Task: give the experimental result for Ta.
Answer: cohesive energy 8.1 eV per atom